FeO(OH) (goethite (α)) by measurement -> unit cell a = 4.587 Å, b = 9.937 Å, c = 3.015 Å
Na2CdSnS4 (monoclinic) by measurement -> unit cell a = 9.282 Å, b = 9.421 Å, c = 6.593 Å
Nb3O7F (orthorhombic) by measurement -> unit cell a = 20.67 Å, b = 3.83 Å, c = 3.927 Å
CrBr2 (monoclinic) by measurement -> unit cell a = 7.114 Å, b = 3.649 Å, c = 6.217 Å
Cr6O15 by measurement -> unit cell a = 8.47 Å, b = 12.9 Å, c = 10.08 Å
UAs (Fm-3m, NaCl type) by measurement -> unit cell a = 5.766 Å
Fe0.48Al0.52 (powder, disordered bcc, nanocrystalline, ball-milled, 4 nm grains) by measurement -> unit cell a = 2.918 Å
In2Se3 (trigonal, one-pack cell, high-temperature modification) by measurement -> unit cell c = 9.56 Å
Hg2V2O7 (α) by measurement -> unit cell a = 7.165 Å, b = 3.636 Å, c = 21.52 Å
Rb2CrCl4 (I4/mmm, powder, K2NiF4 type, 293 K) by measurement -> unit cell a = 5.142 Å, c = 15.769 Å
NaNO3 (R-3c, nitratine, calcite type) by measurement -> unit cell a = 5.06 Å, c = 16.81 Å
EuCl3 (hexagonal) by measurement -> unit cell a = 7.37 Å, c = 4.13 Å
Ge3N4 (β, phenacite structure) by measurement -> unit cell a = 8.038 Å, c = 3.074 Å
H2O (P63/mmc, ice I) by measurement -> unit cell a = 4.48 Å, c = 7.31 Å
Gd2Co14B (P42/mnm, tetragonal, 298 K) by measurement -> unit cell a = 8.633 Å
Cs2NaCrF6 (6L elpasolite, low-temperature K2LiAlF6 type, metastable high-pressure form I) by measurement -> unit cell a = 6.213 Å, c = 15.11 Å